[experimental] Nb2AlC (polycrystal, 211 MAX phase): linear thermal expansion coefficient = 8.1 10⁻⁶/K
[experimental] ZrB2 (coating material): linear thermal expansion coefficient = 6.8 10⁻⁶/K